Laboratory data

DyFe11Ti (I4/mmm, ThMn12 type) by measurement -> Curie temperature 534 K
NdFe8.57Co1.43SiC0.5 (I41/amd, polycrystal, BaCd11 type) by measurement -> Curie temperature 468 K
Ni43Mn44Fe2Sn11 (Fm-3m, polycrystal, L2_1 austenite, austenitic phase, in 100 Oe) by measurement -> Curie temperature 298 K
Rh2FeSb by measurement -> Curie temperature 510 K